Experimental results

compound, source, electronic permittivity
"MgO (Fm-3m, NaCl type)", lab-measured, 2.95